Laboratory data

NaCaB5O9(H2O)8 (ulexite) | experimental | density 1.955 g/cm³
K3Na(UO2)(CO3)3(H2O) (P-62c, grimselite, measured specific gravity) | experimental | density 3.3 g/cm³
Pr3Si2 | experimental | density 6.044 g/cm³
Rb (5 K) | experimental | density 1.629 g/cm³
Na2Fe(CN)5NO(H2O)2 (288 to 298 K) | experimental | density 1.72 g/cm³
KCl (Fm-3m, sylvite) | experimental | density 1.993 g/cm³
CaSiO3 (wollastonite) | experimental | density 2.8 g/cm³
CsCdTbSe3 (153 K) | experimental | density 5.682 g/cm³
Ag3SbS3 (pyrargyrite, given as specific gravity) | experimental | density 5.85 g/cm³
Gd (hexagonal close packed, 293 K) | experimental | density 7.948 g/cm³
Pt (technically pure) | experimental | density 21.4 g/cm³
SnO2 (P42/mnm) | experimental | density 6.95 g/cm³